Values from experiment

formula	work function (experimental) [eV]
Nd (approximate, 1150 to 1450 K)	2.95
W ((116) face, Richardson plot, extrapolated to 0 K)	4.29
Fe (measured in UHV)	4.58
Ag ((111) face)	4.53
MoSe2 (monolayer, n-type, exfoliated monolayer on graphene/SiC)	4.3
Sm2O3 (film, coating on metal, extrapolated to 0 K from linear high-temperature fit)	2.8
CuInSe2 ((011) face, p-type, UHV-cleaved)	5.2
Mo ((100) face, bcc, mean of 4 values)	4.53
Ti (β)	3.65
Au ((111) face)	5.68
Th (polycrystal)	3.35
La	3.8
Cs11O3	1.35
Pt (Fm-3m, fcc (A1))	5.3
U	3.47
Ta (polycrystal, preferred literature value)	4.15
Au (typical value, very clean surface)	5.1
Sc2O3 (effective thermionic work function at T, 1400 K)	3.8
Gd (hcp)	3.1
Cr3Si (1400 K)	3.23
Ni	4.84
In	4.16
BaO (thermionic)	1.2
Hf (polycrystal, average over exposed faces, mean of several experiments)	3.53
Mo (Richardson plot value, 1300 to 2100 K)	4.37
Li (polycrystal, flagged as not well substantiated)	2.9
Nb0.99Hf0.01 (arc-melted, annealed at 2000 C)	3.74
W ((111) face)	4.3
Fe (film)	4.58
Pr (value at 0 K)	2.7
Al (average of widely scattered measurements)	4.2
Ni (approximate value)	5